Reported measurements

In the laboratory, HgCr2Se4 (Fd-3m, spinel, n-type, 298 K) shows an electron mass of 0.35 m_e.

According to lab measurements, Mg2Si0.3Sn0.7 (polycrystal, 1.7e+20 carriers per cm³, density-of-states, n-type, Sb-doped, two conduction bands) has an electron mass of 1.4 m_e.

According to lab measurements, InAs (band edge) has an electron mass of 0.024 m_e.

According to lab measurements, Sn (Fd-3m, α (grey tin, diamond structure), 4 K) has an electron mass of 0.02 m_e.

According to lab measurements, CdS (apparent polaron cyclotron mass, H parallel c, photon energy 6.36 meV, in the basal plane, 3 K) has an electron mass of 0.17 m_e.

In the laboratory, InSb (2.8e+18 carriers per cm³, optical mass, degenerate n-type, Te-doped, 298 K) shows an electron mass of 0.04 m_e.

According to lab measurements, Cd3As2 (amorphous, film, 4.6e+18 carriers per cm³, cyclotron mass, low temperature) has an electron mass of 0.08 m_e.

In the laboratory, Ge (L1 valley, extrapolated to band edge, transverse, 20 K) shows an electron mass of 0.08 m_e.

In the laboratory, HgSe (density-of-states) shows an electron mass of 0.03 m_e.

According to lab measurements, Ti0.97Nb0.03O2 (I41/amd, film, anatase, Drude fit, degenerately Nb-doped, epitaxial (012) film, along c) has an electron mass of 2.4 m_e.

According to lab measurements, Ga0.5In0.5Sb (polycrystal, 5e+17 carriers per cm³, n-type, 300 K) has an electron mass of 0.035 m_e.

In the laboratory, ZnTe (weighted average over directions) shows an electron mass of 0.12 m_e.

According to lab measurements, PbTe (longitudinal, 0 K) has an electron mass of 0.24 m_e.

According to lab measurements, Si (Fd-3m, diamond, X valley, low temperature, longitudinal) has an electron mass of 0.92 m_e.

According to lab measurements, In0.53Ga0.47As (F-43m, zinc blende, 300 K) has an electron mass of 0.042 m_e.

According to lab measurements, CdInS2 (tetragonal (β)) has an electron mass of 0.17 m_e.